Researchers measured ThB6 (cubic, theoretical (X-ray) density) and found that its density is 7.09 g/cm³.

When Ti2GeC (P63/mmc, H-phase, X-ray density) is measured, the density is 5.64 g/cm³.

When ZnS (P63mc, α, wurtzite) is measured, the density is 4.08 g/cm³.

When Pb9As4S15 (gratonite) is measured, the density is 6.22 g/cm³.

When MgPtCl6(H2O)6 (trigonal) is measured, the density is 2.692 g/cm³.

When CaMgSiO4 (Pnma, olivine) is measured, the density is 3.04 g/cm³.

When Pb (cubic, 160 K) is measured, the density is 11.472 g/cm³.

When CsI (Tl-doped scintillator) is measured, the density is 4.5 g/cm³.